Reported measurements

Sn7Sb2Te10 (cubic, quenched metastable high-temperature phase) by measurement -> density 6.379 g/cm³
UO2 (theoretical (fully dense), 298 K) by measurement -> density 10.96 g/cm³
K2Si4O9 by measurement -> density 2.335 g/cm³
BaSO4 (printed as specific gravity, 288 K) by measurement -> density 4.5 g/cm³
CoI2 (hexagonal) by measurement -> density 5.68 g/cm³
KH2PO4 (powder, tetragonal, 299 K) by measurement -> density 2.335 g/cm³
NdB4 by measurement -> density 5.83 g/cm³
Y2Si2O7 (γ, theoretical (X-ray) density) by measurement -> density 4.04 g/cm³